Measured properties

Task: give the experimental result for Si3N4 (fiber).
Answer: density 3.2 g/cm³